composition & method & density [g/cm³] \\
\hline
CuP2 (CuP2 type, 298 K) & experiment & 4.2 \\
CoSO4(H2O)5 (cobalt chalcanthite, specific gravity) & experiment & 2.2 \\
KSmGeSe4 (monoclinic, calculated from X-ray cell) & experiment & 4.76 \\
ZnWO4 (P2/c) & experiment & 7.8 \\
MgCO3(H2O)2 (barringtonite, triclinic) & experiment & 2.46 \\
Cu8Bi12S22 (C2/m, hodrushite, directly measured) & experiment & 6.35 \\
Ba0.8Sr0.2TiO3 (ceramic, tetragonal perovskite, X-ray (theoretical) density from measured unit cell volume) & experiment & 5.857 \\
ZnS (F-43m, sphalerite, pure) & experiment & 4.06 \\
MgSiO3 (enstatite (orthorhombic), theoretical (X-ray) density) & experiment & 3.21 \\
CaC2 & experiment & 2.222 \\
FeTiO3 (R-3, ilmenite, 298 K) & experiment & 4.786 \\
CuPb13Sb7S24 (Pmn21, meneghinite, X-ray density) & experiment & 6.41 \\